Values from experiment

When NH4H2PO4 (tetragonal) is measured, the piezoelectric coefficient d14 is 1.8 pC/N.
When SiO2 (quartz) is measured, the piezoelectric coefficient d14 is -0.66 pC/N.
Researchers measured TeO2 (P41212, paratellurite) and found that its piezoelectric coefficient d14 is 8.13 pC/N.
When GaSb is measured, the piezoelectric coefficient d14 is -2.9 pC/N.
Researchers measured TeO2 (tetragonal) and found that its piezoelectric coefficient d14 is 8.1 pC/N.
Researchers measured AlSb (F-43m, zincblende, 300 K) and found that its piezoelectric coefficient d14 is 1.64 pC/N.
When CuBr is measured, the piezoelectric coefficient d14 is 16 pC/N.
Researchers measured KH2PO4 (tetragonal paraelectric, 298 K) and found that its piezoelectric coefficient d14 is 1.28 pC/N.